Measured properties

According to lab measurements, CrBr3 (trigonal) has a standard entropy of 160 J/(mol K).